## PuCl3 (P63/m, LaCl3 type)
Measured results
Néel temperature: 4.5 K